Measured properties

Ge (p-type) by measurement -> Schottky barrier for holes 0.07 eV
C (Fd-3m, film, diamond, boron-doped, oxidised surface, with Pt) by measurement -> Schottky barrier for holes 2 eV
GaP (with Au) by measurement -> Schottky barrier for holes 0.94 eV
HfO2 (film, insulator valence band top to Pt Fermi level, with Pt, 298 K) by measurement -> Schottky barrier for holes 2.8 eV
Si ((111) face, p-type, type B 1x1 interface, with CoSi2) by measurement -> Schottky barrier for holes 0.45 eV
GaAs (p-type, approximate, with Al) by measurement -> Schottky barrier for holes 0.6 eV
Si ((111) face, epitaxial type A, 7-fold interface, with NiSi2) by measurement -> Schottky barrier for holes 0.47 eV
Si (p-type, optical barrier height, with CoSi2) by measurement -> Schottky barrier for holes 0.44 eV
SiC (P63mc, 6H, p-type, ideality factor 2.18, with Al, 300 K) by measurement -> Schottky barrier for holes 1.23 eV
Si ((100) face, p-type, epitaxial (100), 7-fold {111}A interface, with NiSi2) by measurement -> Schottky barrier for holes 0.45 eV
InP (in air, with Rh) by measurement -> Schottky barrier for holes 0.31 eV
SiC (P63mc, (0001) face, 6H, p-type, interface formed at 400 C, with Cu) by measurement -> Schottky barrier for holes 1.53 eV
GaAs (p-type, with Al) by measurement -> Schottky barrier for holes 0.67 eV
Si ((100) face, p-type Si, no Al implant, with NiSi) by measurement -> Schottky barrier for holes 0.4 eV
GaAs (interface Fermi level relative to valence-band maximum, with Au) by measurement -> Schottky barrier for holes 0.52 eV
InP (p-type, with Pt) by measurement -> Schottky barrier for holes 0.74 eV